{"formula": "FeSb2O4 (schafarzikite)", "source": "experimental", "unit cell": "a = 8.59 Å, c = 5.91 Å"}
{"formula": "Cs3Cr2Cl9 (hexagonal)", "source": "experimental", "unit cell": "a = 7.22 Å, c = 17.93 Å"}
{"formula": "Al2O3 (Fd-3m, γ)", "source": "experimental", "unit cell": "a = 7.911 Å"}
{"formula": "Ba(MnO4)2 (orthorhombic)", "source": "experimental", "unit cell": "a = 14.71 Å, b = 11.81 Å, c = 7.39 Å"}
{"formula": "CrTiO3 (R-3c, corundum, 298 K)", "source": "experimental", "unit cell": "a = 5.05 Å, c = 13.63 Å"}
{"formula": "Ca3TiMg(GeO4)3 (Ia-3d, garnet)", "source": "experimental", "unit cell": "a = 12.35 Å"}
{"formula": "BaYb0.5Nb0.5O3 (tetragonal perovskite, cell of 8 formula units)", "source": "experimental", "unit cell": "c = 8.374 Å"}
{"formula": "LaCrO3 (rhombohedral (hexagonal axes), approximate temperature, at transition from orthorhombic, 550 K)", "source": "experimental", "unit cell": "a = 5.51 Å, c = 13.34 Å"}
{"formula": "AgMo6Se8 (R-3, rhombohedral, hexagonal axes)", "source": "experimental", "unit cell": "a = 9.65 Å, c = 11.3 Å"}
{"formula": "Sm2S3 (I-43d, film, Th3P4 type)", "source": "experimental", "unit cell": "a = 8.44 Å"}
{"formula": "Mo42Cr18Ni40 (P phase)", "source": "experimental", "unit cell": "a = 17 Å, b = 4.75 Å, c = 9.07 Å"}
{"formula": "Ta4AlC3 (α (413 MAX phase))", "source": "experimental", "unit cell": "a = 3.11 Å, c = 24.12 Å"}
{"formula": "FeCl3 (hexagonal, 298 K)", "source": "experimental", "unit cell": "a = 6.065 Å"}
{"formula": "MgYbSi2O5N (diopside type pyroxene)", "source": "experimental", "unit cell": "a = 9.724 Å, b = 8.634 Å, c = 5.308 Å"}
{"formula": "Zr (hexagonal)", "source": "experimental", "unit cell": "a = 3.23 Å, c = 5.13 Å"}
{"formula": "SmBa2Cu3O7 (average of several reports)", "source": "experimental", "unit cell": "a = 3.83 Å, c = 11.74 Å"}
{"formula": "SmFe11TiN (I4/mmm, ThMn12 type)", "source": "experimental", "unit cell": "a = 8.65 Å, c = 4.82 Å"}
{"formula": "PrBa2Cu2.4Al0.6O7 (ceramic, oxygen content 7-δ)", "source": "experimental", "unit cell": "a = 3.917 Å, b = 3.925 Å, c = 11.674 Å"}
{"formula": "RhSn2 (tetragonal polyfluorite type)", "source": "experimental", "unit cell": "a = 6.38 Å"}
{"formula": "Y2Co3Ga9 (Y2Co3Ga9 type)", "source": "experimental", "unit cell": "a = 12.718 Å, b = 7.383 Å, c = 9.431 Å"}
{"formula": "DyTi2Ga4 (I4/mmm, YbMo2Al4 type)", "source": "experimental", "unit cell": "a = 6.717 Å, c = 5.482 Å"}
{"formula": "Er1.82Ni21B6 (Fm-3m, 298 K)", "source": "experimental", "unit cell": "a = 10.652 Å"}
{"formula": "Cl (A11, 113 K)", "source": "experimental", "unit cell": "a = 6.24 Å, b = 4.48 Å, c = 8.26 Å"}
{"formula": "Au0.47Mn0.53 (tetragonal, 47 at.% Au, 398 K)", "source": "experimental", "unit cell": "c = 3.154 Å"}